Measured properties

formula	hyperfine field (measured) [T]
La2Co14B (8j1 site, for Co, along c, 4.2 K)	16.03
Fe2O3 (γ (maghemite), tetrahedral Fe3+, for Fe, 298 K)	50.2
Li0.5Mg0.3Cr1.25Fe1.05O4 (ceramic, spinel, octahedral B site, for Fe, 77 K)	49.6
Fe2Si4O10(OH)2 (ferripyrophyllite, octahedral M2 site, at unspecified low temperature, for Fe)	51.8
Ca2AlFeO5 (powder, brownmillerite, site 1 (larger field), for Fe, 77 K)	51.51
SrFe11O19 (P63/mmc, powder, magnetoplumbite, 2a site, nominal Fe-deficient composition, for Fe, 298 K)	51.3
Cs2FeF5(H2O) (low-temperature saturation value, for Fe)	52
Fe2O3 (powder, maghemite, two-sextet fit, sites not separated; magnetite oxidised in air at 280 °C, for Fe, 298 K)	49.4